Laboratory data

When Al (commercial purity, grade L1) is measured, the melting point is 660 °C.
Researchers measured Na (β) and found that its melting point is 97.794 °C.
When N2H4(HNO3) (solid) is measured, the melting point is 70.7 °C.
Researchers measured NaAlSi3O8 (albite, triclinic) and found that its melting point is 1118 °C.
Researchers measured Ba6Ti17O40 (incongruent) and found that its melting point is 1350 °C.
When Rb5Hf4F21 is measured, the melting point is 410 °C.
Researchers measured SbI3 (trigonal) and found that its melting point is 171 °C.
When LiF is measured, the melting point is 845 °C.
When Y2SiO5 (C2/c, Ce-doped, congruent) is measured, the melting point is 1980 °C.
When RbO2 is measured, the melting point is 432 °C.
Researchers measured GeF4 and found that its melting point is -15 °C.
When SeOF2 is measured, the melting point is 15 °C.
Researchers measured Ta2O5 (columbite type) and found that its melting point is 1882 °C.
When Pr is measured, the melting point is 930 °C.
Researchers measured NaGaI4 (β) and found that its melting point is 214 °C.
Researchers measured FeAl2O4 (hercynite (spinel)) and found that its melting point is 1740 °C.
When Ca3Al2Si3O12 is measured, the melting point is 1250 °C.
Researchers measured LiSCN(H2O)2 and found that its melting point is 34 °C.
Researchers measured NdGa4Se7.5 (congruent) and found that its melting point is 1189 °C.
Researchers measured KPb2Cl5 (melts without decomposition) and found that its melting point is 430 °C.
Researchers measured MgCl2 and found that its melting point is 721 °C.
Researchers measured H2O2 (solid) and found that its melting point is 0 °C.
Researchers measured MnP (Pnma, orthorhombic) and found that its melting point is 1190 °C.
When Al6Si2O13 (mullite, approximate; melting behaviour disputed) is measured, the melting point is 1830 °C.